Values from experiment

By experiment, one obtains for CsI (simple cubic) a melting point of 621 °C.
Measurements on SrAl2O4 yield a melting point of 2110 °C.
By experiment, one obtains for K3PrI6 a melting point of 503 °C.
By experiment, one obtains for FeAs a melting point of 1031 °C.
By experiment, one obtains for USb2 (tetragonal) a melting point of 1335 °C.
Measurements on GeF2 yield a melting point of 110 °C.
By experiment, one obtains for Pu a melting point of 646 °C.
By experiment, one obtains for EuCl3 a melting point of 623 °C.
By experiment, one obtains for Y2O3 (in air at 21.5 mm Hg) a melting point of 2410 °C.
By experiment, one obtains for CaLa2F8 a melting point of 1420 °C.
Measurements on WCl6 (hexagonal) yield a melting point of 275 °C.
Measurements on Ag0.5968Pd0.4032 yield a melting point of 1290 °C.
Measurements on WS2 (tungstenite) yield a melting point of 1800 °C.
Measurements on NaV3O8 yield a melting point of 621 °C.
Measurements on ZnSb (dissociation reported at 539 C) yield a melting point of 544 °C.
Measurements on LiI yield a melting point of 469 °C.
Measurements on Ti (>99% pure) yield a melting point of 1670 °C.
By experiment, one obtains for GeSbBiTe4 (congruent) a melting point of 577 °C.
By experiment, one obtains for LiAlO2 (congruent) a melting point of 1785 °C.
By experiment, one obtains for BaF2 (cubic) a melting point of 1353 °C.
Measurements on Ba(NbO3)2 yield a melting point of 1450 °C.
Measurements on ICN yield a melting point of 146.5 °C.
By experiment, one obtains for Li2RbBe2F7 (congruent) a melting point of 485 °C.
By experiment, one obtains for UCl3Br a melting point of 521 °C.